Measured properties

compound	unit cell (measured)
S (β (monoclinic S8))	a = 11.02 Å, b = 10.96 Å, c = 10.9 Å
Tb(OH)2Cl (1s monoclinic)	b = 3.71 Å
Gd2Fe17 (hexagonal)	a = 8.498 Å, c = 8.329 Å
Np (γ (cubic), high-temperature phase, stable above 600 C)	a = 3.518 Å
Fe3Zr (Fd-3m, CFe3W3 type, also described as Fe23Zr6)	a = 11.69 Å
SmFe11TiH1.2 (I4/mmm, ThMn12 type)	a = 8.55 Å, c = 4.8 Å
Sr(Sc0.5Re0.5)O3 (perovskite, (NH4)3FeF6 type)	a = 8.02 Å
La2(OH)4SO4 (powder)	a = 13.988 Å, b = 3.901 Å, c = 6.452 Å
Rb4InSbBr12 (tetragonal, distorted K2PtCl6 type, 294 K)	a = 7.557 Å, c = 10.69 Å
HfRhGa (P-62m, Fe2P type)	a = 7.237 Å, c = 3.296 Å
NpO2(IO3)2(H2O) (orthorhombic Pcan)	a = 7.684 Å, b = 8.45 Å, c = 12.493 Å
UIr2Si2 (P4/nmm, CaBe2Ge2 type)	a = 4.085 Å, c = 9.835 Å
ZrH2 (tetragonal)	a = 4.974 Å, c = 4.449 Å
CeVO4 (monazite, high-pressure form)	a = 7.003 Å, b = 7.227 Å, c = 6.685 Å
Ta2O5 (β-orthorhombic (low-temperature))	a = 6.18 Å
Ti8S9 (R-3m)	c = 26.46 Å
(Lu0.3Gd0.7)2SiO5 (powder, monoclinic C2/c, nominal composition)	a = 14.461 Å, b = 6.75 Å, c = 10.495 Å
Mn0.88Ti0.12O (Fm-3m, NaCl type)	a = 4.459 Å
Ca5(PO4)3OH (hexagonal apatite, regression of lattice parameter data, value at 0 C, 273 K)	a = 9.431 Å, c = 6.878 Å
CuAl4(SO4)(OH)12(H2O)3 (chalcoalumite)	a = 17.09 Å, b = 8.915 Å, c = 10.221 Å
Cu2MnAl (cubic, CaF2-related)	a = 5.9 Å
KCo(NH3)2(NO2)4	a = 11.275 Å, b = 12.806 Å, c = 6.696 Å
TiO (Fm-3m, rock salt, nominal composition, highly nonstoichiometric oxide)	a = 4.177 Å
GdFe4B4 (P4/ncc, tetragonal)	a = 7.05 Å, c = 27.42 Å
PbO2 (α, orthorhombic)	a = 4.977 Å, b = 5.948 Å, c = 5.444 Å
Y2C (R-3m, anti-CdCl2 type)	a = 3.617 Å, c = 17.96 Å
SrSiO3 (monoclinic)	a = 12.34 Å, b = 7.136 Å, c = 10.88 Å
BaThO3 (perovskite, pseudocubic cell, 1 formula unit)	a = 4.48 Å
B4C (R-3m, rhombohedral, hexagonal axis)	c = 12.12 Å
Te (trigonal)	a = 4.45 Å, c = 5.91 Å
PrOF (R-3m, rhombohedral)	a = 3.989 Å, c = 19.881 Å
PdSn2 (CoGe2 type, orthorhombic, pseudotetragonal)	a = 6.491 Å, b = 6.491 Å, c = 12.179 Å